Researchers measured As2Se3 (amorphous, optical gap) and found that its temperature slope of the gap is -0.9 meV/K.

Researchers measured AlAs (300 K) and found that its temperature slope of the gap is -0.4 meV/K.

Researchers measured As2S3 (P21/c) and found that its temperature slope of the gap is -0.7 meV/K.

When SbSI (Pna21, ferroelectric, ferroelectric region, below 22 C, optical absorption) is measured, the temperature slope of the gap is -2.2 meV/K.

When TiO2 (P42/mnm, rutile, direct forbidden edge, above 60 K) is measured, the temperature slope of the gap is 0.18 meV/K.

Researchers measured GaAs (direct gap, mean slope, 100 to 300 K) and found that its temperature slope of the gap is -0.36 meV/K.

When Mg2Ge (Fm-3m, antifluorite, indirect gap, infrared absorption, 85 to 370 K) is measured, the temperature slope of the gap is -0.65 meV/K.

Researchers measured Se (hexagonal) and found that its temperature slope of the gap is -0.45 meV/K.

Researchers measured Si (linear temperature coefficient) and found that its temperature slope of the gap is -0.28 meV/K.

When PbSe (direct gap) is measured, the temperature slope of the gap is 0.51 meV/K.

When InSb (F-43m, zincblende, 77 to 300 K) is measured, the temperature slope of the gap is -0.28 meV/K.

Researchers measured AlAs (indirect gap, X minimum) and found that its temperature slope of the gap is -0.36 meV/K.

When Cd3As2 (inverted gap, between low and room temperature) is measured, the temperature slope of the gap is -0.6 meV/K.

Researchers measured GaSb and found that its temperature slope of the gap is -0.35 meV/K.

Researchers measured Pb0.9Mn0.1Te (Fm-3m, NaCl type, direct gap, p-type, optical, 120 to 298 K) and found that its temperature slope of the gap is 0.17 meV/K.

When CuInTe2 (tetragonal) is measured, the temperature slope of the gap is -0.32 meV/K.

When Se (hexagonal) is measured, the temperature slope of the gap is -0.4 meV/K.